Cu (film, sputtered and electroplated conductor) | measured | resistivity 1.7 μΩ cm
Mn (γ (fcc), 293 K) | measured | resistivity 40 μΩ cm
Cu0.4801Ni0.5199 (400 K) | measured | resistivity 49.5 μΩ cm
Pt0.798Ir0.202 (strain-gauge alloy, 20% Ir taken as weight percent) | measured | resistivity 32 μΩ cm
Mg0.991Al0.009 (alloy, composition converted from wt%, 400 K) | measured | resistivity 8.03 μΩ cm
YGe2 (298 K) | measured | resistivity 98 μΩ cm
Pb (298 K) | measured | resistivity 18.9 μΩ cm
Pt0.862Pd0.138 (solid solution) | measured | resistivity 18.1 μΩ cm
W0.901Re0.099 (powder-metallurgy alloy, composition converted from 10 wt% Re, 293 K) | measured | resistivity 17.2 μΩ cm
Cu0.977Al0.023 (1 wt% Al, 273 K) | measured | resistivity 4.46 μΩ cm
La1.8Sr0.2CuO4 (ab-plane, normal state, in the basal plane, 100 K) | measured | resistivity 200 μΩ cm
Au (approximate, rounded value) | measured | resistivity 2 μΩ cm